composition, source, formation enthalpy [kcal/mol]
"GaSb (ZnS type, 298 K)", measured, -10
KReO4 (298 K), measured, -264.02
"As (amorphous, β, relative to α gray As, 298 K)", measured, 1
NaClO3, measured, -83.6
TiBr2 (298 K), measured, -96.9
"Fe0.95O (wüstite, 298 K)", measured, -63.7
CaH2 (298 K), measured, -41.65
Ag2S (298 K), measured, -7.69
CoCO3 (298 K), measured, -170
Ti5Si3 (298 K), measured, -147
UO2 (298 K), measured, -255
Ca2Al2O5(H2O)5 (298 K), measured, -1078